ZrO2 (monoclinic, along a, 1237 K) | measured | linear thermal expansion coefficient 7.8 10⁻⁶/K
SiO2 (amorphous, film, thermal oxide, approximate) | measured | linear thermal expansion coefficient 0.35 10⁻⁶/K
GaP (F-43m, zincblende, 800 K) | measured | linear thermal expansion coefficient 5.97 10⁻⁶/K
Gd2O3 (mean) | measured | linear thermal expansion coefficient 10.5 10⁻⁶/K
Fe3Se4 (200 K) | measured | linear thermal expansion coefficient -0.9 10⁻⁶/K
GaAs (300 K) | measured | linear thermal expansion coefficient 6.6 10⁻⁶/K
Bi (313 K) | measured | linear thermal expansion coefficient 13.46 10⁻⁶/K
Th0.98U0.02O2 (Fm-3m, fluorite, 293 to 1173 K) | measured | linear thermal expansion coefficient 9.35 10⁻⁶/K
Nb (annealed, mean over range, 293 to 1273 K) | measured | linear thermal expansion coefficient 8.5 10⁻⁶/K
Pu (Fddd, γ, face-centered orthorhombic, high-temperature phase) | measured | linear thermal expansion coefficient 34.6 10⁻⁶/K
SiO2 (amorphous, film, thermal oxide) | measured | linear thermal expansion coefficient 0.7 10⁻⁶/K
Si3N4 (ceramic, bearing-grade sintered ceramic with grain-boundary phase) | measured | linear thermal expansion coefficient 3.2 10⁻⁶/K
As40Se60 (amorphous) | measured | linear thermal expansion coefficient 21.4 10⁻⁶/K
Cu (moderate temperatures, up to 400 F) | measured | linear thermal expansion coefficient 17.1 10⁻⁶/K
Er2(MoO4)3 (Pbcn, orthorhombic Sc2(WO4)3 type, average linear, 298 to 1073 K) | measured | linear thermal expansion coefficient -7.56 10⁻⁶/K
Ni (298 to 1173 K) | measured | linear thermal expansion coefficient 16.3 10⁻⁶/K